Reported measurements

## Ge0.7Cu0.3As0.3Se1.3 (polycrystal, cubic)
Measured results
unit cell: a = 5.54 Å

## Fe0.7533Cr1.2467O3 (powder, γ (cubic), oxidised from 300 nm spinel)
Measured results
unit cell: a = 8.264 Å

## Lu3Al5O12 (undoped)
Measured results
unit cell: a = 11.917 Å

## C (monolayer, graphene, along a)
Measured results
unit cell: a = 2.5 Å

## Ta2S (orthorhombic)
Measured results
unit cell: a = 7.381 Å, b = 5.574 Å, c = 15.195 Å

## Sr(Ca0.33Nb0.67)O3 (hexagonal ordered perovskite, Ba(Sr0.33Ta0.67)O3 structure)
Measured results
unit cell: a = 5.76 Å, c = 7.16 Å

## ZnFe2O4 (Fd-3m, film, cubic spinel, as-sputtered in 18 mTorr O2, nanocrystalline)
Measured results
unit cell: a = 8.53 Å

## Fe3Ga1.6As0.4 (ordered hexagonal)
Measured results
unit cell: a = 8.133 Å, c = 5.01 Å

## Nb0.99Cr0.01 (arc-melted)
Measured results
unit cell: a = 3.28 Å

## Fe(NH3)6I2 (J1_1 (K2PtCl6 type))
Measured results
unit cell: a = 10.99 Å

## HCs3(TiO)3.5(GeO)0.5(GeO4)2.5(SiO4)0.5(H2O)4 (tetragonal pharmacosiderite)
Measured results
unit cell: c = 7.97 Å

## Al(OH)3 (nordstrandite)
Measured results
unit cell: c = 10.24 Å

## Ba2LaNbO6 (Fm-3m, cubic)
Measured results
unit cell: a = 8.592 Å

## SiO2 (low (α) tridymite, orthorhombic)
Measured results
unit cell: a = 8.74 Å, b = 5.04 Å, c = 8.24 Å

## ZnO
Measured results
unit cell: a = 3.24 Å, c = 5.19 Å

## Na2PuF6 (hexagonal, prepared from aqueous solution)
Measured results
unit cell: a = 6.055 Å, c = 3.571 Å

## YAl3(BO3)4 (R32, huntite)
Measured results
unit cell: a = 9.288 Å, c = 7.226 Å

## Yb0.991Fe4Sb12 (filled skutterudite)
Measured results
unit cell: a = 9.156 Å

## MnSi (cubic)
Measured results
unit cell: a = 4.557 Å

## Ag7NO11 (cubic)
Measured results
unit cell: a = 9.893 Å

## K3Mn2F7 (I4/mmm, powder, Sr3Ti2O7 type)
Measured results
unit cell: a = 4.183 Å

## Ti0.976V0.024 (P63/mmc, α, 2.5 wt% V nominal)
Measured results
unit cell: a = 2.952 Å, c = 4.675 Å

## Zr6Ni7Al16 (Fm-3m, G phase, Mg6Cu16Si7 type, nominal composition)
Measured results
unit cell: a = 12.08 Å

## CaFe2O4
Measured results
unit cell: c = 3.012 Å